Reported measurements

- Ca2SiO4 (P21/c, at 589 nm, β (larnite), monoclinic, middle principal value): refractive index (experimental) 1.722
- H2O (at 760 nm, ice, in the basal plane): refractive index (experimental) 1.3049
- KCa4FSi8O20(H2O)8 (at 589 nm, apophyllite, optically positive sample, along c): refractive index (experimental) 1.537
- CdTe (at THz frequencies): refractive index (experimental) 3.24
- Pb0.91La0.09(Zr0.65Ti0.35)0.9775O3 (film, at 632.8 nm, epitaxial sputtered film, nominal composition): refractive index (experimental) 2.49
- BaTiSi3O9 (at 589 nm, benitoite, lower of the two principal indices): refractive index (experimental) 1.75
- Ce2(MoO4)3 (at 589 nm, tetragonal, in the basal plane): refractive index (experimental) 2.019
- Co(NH3)3(NO2)3 (second of two listed entries, middle principal value): refractive index (experimental) 1.736
- CaWO4 (I41/a, at 589 nm, scheelite, mineral, anisotropic): refractive index (experimental) 1.92
- (NH4)H2PO4: refractive index (experimental) 1.525
- Ca1.96Al1.82Mn1.23Si2.99O12(OH) (at 589 nm, epidote, synthetic, greatest principal value): refractive index (experimental) 1.823
- CaSi2O5(H2O)2 (at 589 nm, nekoite, middle principal value): refractive index (experimental) 1.535
- MgSiO3 (at 589 nm, enstatite (orthorhombic), least principal value): refractive index (experimental) 1.656
- SiO2 (at 340 nm, quartz, in the basal plane): refractive index (experimental) 1.57
- Ca12Al14O33(H2O) (cubic, hydrated C12A7, about 1.4 wt% water): refractive index (experimental) 1.61
- Ca7Mg(SiO4)4 (Pnn2, at 589 nm, bredigite, greatest principal value): refractive index (experimental) 1.725
- CaMg(CO3)2 (at 535 nm, dolomite, natural crystal, in the basal plane): refractive index (experimental) 1.6965
- CaAl2(CO3)2(OH)4(H2O)3 (P-1, at 589 nm, alumohydrocalcite, greatest principal value): refractive index (experimental) 1.585
- ZnS (β, below the absorption edge): refractive index (experimental) 2.3
- Al2O3 (at 73475 nm, sapphire, along c): refractive index (experimental) 3.5508
- Fe2SiO4 (at 589 nm, fayalite, greatest principal value): refractive index (experimental) 1.874
- BaSe (at 589 nm, cubic, 298 K): refractive index (experimental) 2.268
- ZnS (at 589 nm, sphalerite): refractive index (experimental) 2.36
- S (Fddd, at 535 nm, α, greatest principal value): refractive index (experimental) 2.2754